Experimental results

Measurements on Fe3O4 (magnetite, B-site, stoichiometric, no applied field, for Fe, 300 K) yield a hyperfine field of 46.3 T.
Measurements on Y2Co14B (4c site, for Co, 4.2 K) yield a hyperfine field of 18.6 T.
By experiment, one obtains for Eu3Fe5O12 (garnet, octahedral a site, for Fe, 295 K) a hyperfine field of 49.4 T.
By experiment, one obtains for FeOOH (akaganeite (β), sextet with 43% area, for Fe, 4.2 K) a hyperfine field of 48.9 T.
Measurements on Sr2FeReO6 (double perovskite, mean of field distribution, Fe/Re site disorder, for Fe, 77 K) yield a hyperfine field of 52.5 T.
Measurements on LaCo12B6 (for La, 4.2 K) yield a hyperfine field of 9.64 T.
Measurements on YFe0.5Cr0.5O3 (powder, orthorhombic perovskite, octahedral site, sextet with 38% area, for Fe, 77 K) yield a hyperfine field of 52.7 T.
Measurements on Fe3C (Pnma, θ, for Fe) yield a hyperfine field of 20.8 T.
By experiment, one obtains for MgFe2O4 (spinel, octahedral site, formed in olivine heated 1 h at 1200 °C, for Fe, 298 K) a hyperfine field of 49.5 T.
Measurements on RbFeF3 (single sextet, stress-free, for Fe, 4.2 K) yield a hyperfine field of 25 T.
By experiment, one obtains for Fe3O4 (Fd-3m, powder, magnetite, site B, minor phase in reduced and passivated particles, for Fe, 298 K) a hyperfine field of 45.3 T.
Measurements on Fe (Im-3m, α, substitutional site, implanted 57Fe probe, for Fe, 30 K) yield a hyperfine field of 33.8 T.
Measurements on Pd2MnSn (Fm-3m, polycrystal, L2_1, dilute 111Cd probe at Sn site, for Cd, 10 K) yield a hyperfine field of 21.2 T.
By experiment, one obtains for Fe2O3 (R-3c, powder, hematite, for Fe, 297 K) a hyperfine field of 50.7 T.
By experiment, one obtains for Fe3B (powder, tetragonal, site 3; component in ball-milled powder mixture, for Fe, 298 K) a hyperfine field of 21.2 T.
By experiment, one obtains for FeF3 (Fd-3m, pyrochlore, for Fe, 4.2 K) a hyperfine field of 52.3 T.
By experiment, one obtains for Fe3Si (DO3, site B; component in milled and annealed Al2O3 composite, for Fe, 298 K) a hyperfine field of 30.9 T.
Measurements on GdFe2 (lowest-frequency of three lines, for Fe, 4.2 K) yield a hyperfine field of 22.94 T.
Measurements on RbFeF4 (saturated low-temperature value, for Fe) yield a hyperfine field of 53.4 T.
By experiment, one obtains for YCo3FeB (6i1 site, for Fe, 78 K) a hyperfine field of 16.1 T.
By experiment, one obtains for Fe3O4 (magnetite, octahedral Fe2.5+ site, slag in geopolymer, for Fe) a hyperfine field of 45.3 T.
By experiment, one obtains for Fe (α, for Fe, 298 K) a hyperfine field of 33 T.
Measurements on TmTe (low temperature, Tm2+, for Tm) yield a hyperfine field of 345 T.
By experiment, one obtains for Fe3O4 (magnetite, inverse spinel, octahedral B site, average Fe(II)/Fe(III), for Fe, 298 K) a hyperfine field of 46 T.